Measurements on GeSe2 yield a cohesive energy of 3.1 eV per atom.
By experiment, one obtains for ZnS (F-43m, zincblende) a cohesive energy of 3.2 eV per atom.
By experiment, one obtains for YF3 a cohesive energy of 6.1 eV per atom.
By experiment, one obtains for LiCl a cohesive energy of 3.6 eV per atom.
By experiment, one obtains for Be (sublimation enthalpy) a cohesive energy of 3.3 eV per atom.
By experiment, one obtains for Ni a cohesive energy of 4.4 eV per atom.
By experiment, one obtains for Ca (heat of atomization) a cohesive energy of 1.9 eV per atom.
By experiment, one obtains for Co (hexagonal) a cohesive energy of 4.4 eV per atom.
Measurements on PbF2 yield a cohesive energy of 3.5 eV per atom.
Measurements on SiO2 (α-cristobalite, 0 K) yield a cohesive energy of 6.4 eV per atom.
Measurements on VCl2 yield a cohesive energy of 4 eV per atom.
By experiment, one obtains for InAs (enthalpy of atomisation) a cohesive energy of 2.8 eV per atom.
By experiment, one obtains for Pr (0 K) a cohesive energy of 3.9 eV per atom.
Measurements on TlCl3 yield a cohesive energy of 2.2 eV per atom.
By experiment, one obtains for Nb a cohesive energy of 8 eV per atom.
Measurements on I (heat of atomization at 300 K or melting point, whichever lower) yield a cohesive energy of 1.1 eV per atom.